Reported measurements

Experiments find that KCl (polycrystal, pressed at 8,900 atm, 83 K) has a thermal conductivity of 40.2 W/(m K).
Experiment gives Pb (300 K) a thermal conductivity of 33.47 W/(m K).
Experiment gives Al2O3 (R-3c, ceramic, α (corundum), 99% Al2O3 ceramic) a thermal conductivity of 37.7 W/(m K).
Experiment gives BeO (ceramic, 99.5% beryllia, density 2.88 g/cm3, 298 K) a thermal conductivity of 230 W/(m K).
Experiments find that Al2O3 (ceramic, substrate ceramic) has a thermal conductivity of 20 W/(m K).
Experiments find that GaAs (doped, 298 K) has a thermal conductivity of 44 W/(m K).
Experiment gives TiO2 (polycrystal, sample density 4.157 g/cm3, 800 K) a thermal conductivity of 3.94 W/(m K).
Experiment gives Ti3SiC2 (312 MAX phase, 300 K) a thermal conductivity of 37 W/(m K).